CdTe (at 28000 nm, cubic) | experimental | refractive index 2.612
CdGeP2 (at 1600 nm, along c) | experimental | refractive index 3.2643
Ca(OCl)2 (at 589 nm, greatest principal value) | experimental | refractive index 1.69
Al2O3 (at 589 nm, corundum, synthetic, vanadium-doped, along c) | experimental | refractive index 1.762
Zn4Si2O7(OH)2(H2O) (at 589 nm, hemimorphite) | experimental | refractive index 1.62
HfO2 (at 600 nm, 298 K) | experimental | refractive index 2.08
CaMgSiO4 (at 589 nm, monticellite, least principal value) | experimental | refractive index 1.663
Se (at 10600 nm, trigonal, along c, 296 K) | experimental | refractive index 3.41
KHSO4 (at 589 nm, least principal value) | experimental | refractive index 1.438
PbMoO4 | experimental | refractive index 2.32
Ag (at 316 nm, polished) | experimental | refractive index 1.127
Ag (at 633 nm) | experimental | refractive index 0.14